Reported measurements

As measured, LiBr (123 K) is found to have a linear thermal expansion coefficient of 37 10⁻⁶/K.